Experiment gives PbI2 (hexagonal, 298 K) a formation enthalpy of -175 kJ/mol.